Reported measurements

According to lab measurements, Sc (P63/mmc, hcp) has a density of 3 g/cm³.
According to lab measurements, K3Na8Fe(SO4)6(NO3)2(H2O)6 (ungemachite, calculated from X-ray cell) has a density of 2.3 g/cm³.
In the laboratory, TiNi (Ti-55 wt% Ni, nominally equiatomic) shows a density of 6.5 g/cm³.
In the laboratory, AgSCN shows a density of 3.7 g/cm³.